Experimental results

Researchers measured Mn (low temperature limit) and found that its Debye temperature is 410 K.